Experimental results

formula, source, bulk modulus [GPa]
MgO (cubic), measured, 160
"Al (commercial-purity 1060, annealed)", measured, 72.2